Measured properties

When BaMg2Fe16O27 (W-type hexagonal ferrite) is measured, the density is 5.1 g/cm³.